Values from experiment

composition, source, electronic permittivity
"SnTe (2e+19 carriers per cm³, p-type, 300 K)", measured, 52
"ZnS (P63mc, wurtzite)", measured, 5.4